Laboratory data

## Al2SiO5 (at 589 nm, andalusite, natural, 1.1% of Al replaced by Mn, Fe, Ti, greatest principal value)
Measured results
refractive index: 1.6

## InP (film, 5e+17 carriers per cm³, at 1550 nm, n-type and p-type layers)
Measured results
refractive index: 3.2